Measured properties

[experimental] Sr3SiO5 (at 589 nm, least principal value): refractive index = 1.8
[experimental] CrSi2 (film, at 13776 nm, polycrystalline film): refractive index = 5.7
[experimental] Fe7Si8O22F2 (at 589 nm, middle principal value): refractive index = 1.7
[experimental] CaSi5Al2O14(H2O)4 (at 589 nm, epistilbite, greatest principal value): refractive index = 1.5
[experimental] ZnO (at 600 nm, uniaxial crystal, along c): refractive index = 2
[experimental] BaMgF4 (at 1060 nm, greatest principal value): refractive index = 1.5
[experimental] FePO4(H2O)2 (at 589 nm, strengite, middle principal value): refractive index = 1.7
[experimental] Na2B4O5(OH)4(H2O)8 (at 589 nm, borax, single listed value): refractive index = 1.5